composition	formation enthalpy (experimental) [kJ/mol]
CsWF6	-2253
CaCO3 (calcite, 298 K)	-1206.9
SiO2 (from combustion enthalpy of the element)	-909
Ca3N2 (298 K)	-436.4
MoO2 (298 K)	-587.85
NaCN (298 K)	-94
CuI (298 K)	-67.8
ZrC (Fm-3m, B1, 298 K)	-196.8
FeB (298 K)	-71.13
PaCl5 (298 K)	-1143
TiN (osbornite, 298.15 K)	-337.6
PdO (298 K)	-121.01
BaTiO3 (298 K)	-1653
CrO2 (298 K)	-598
V5Si3 (298 K)	-403.2
PbO2 (298.15 K)	-277.4
Zn2SiO4 (R-3, willemite, 298 K)	-1636.5
LaI3 (298 K)	-700.8
V2O5 (298 K)	-1600
TlSe (α, average of electrochemical and mixing calorimetry results, 298.15 K)	-56.7
FeO (Fm-3m, NaCl type)	-266
TlClO4 (orthorhombic, 298 K)	-138
PtSn (P63/mmc, NiAs type, 298 K)	-117
Fe3Se4 (γ, 298 K)	-235